Experimental results

formula, source, ferroelectric Curie temperature [°C]
"(Na0.5Bi0.5)0.94Ba0.06TiO3 (ceramic, sintered in N2)", experimental, 248